Measured properties

composition	melting point (experimental) [°C]
Si (diamond)	1410
Cs3ScF6 (cryolite type)	1080
WCl5	230
LiCaAlF6 (P-31c, trigonal)	810
KAlSi3O8 (potassium feldspar, incongruent, forms leucite)	1150
Ac (uncertainty 50 C)	1050
YBa2Cu3O7 (123 orthorhombic, incongruent, peritectic decomposition to Y2BaCuO5 plus liquid)	1020
Pb	328
Pt (Fm-3m, fcc)	1760
Zn(NO3)2(H2O)3	46
Zn(NH3)2Cl2 (orthorhombic)	211
K2TaF7	775
CoBr2 (P-3m1, C6)	678
GaP (F-43m, zinc blende)	1470
AlCl3	189
HClO4(H2O)3 (solid)	-40
Ca3Ti2O7 (incongruent)	1740
Mn(PO2F2)2 (powder)	184
Ta2C (β, incongruent (peritectic))	3330
TiC0.79 (Fm-3m, rock salt, congruent maximum, at 44 at.% C)	3070
(GeH3)3Sb	-60
Ca5(PO4)3F (fluorapatite)	1660
P2O5	583
CuInGeS4 (tetragonal, incongruent)	835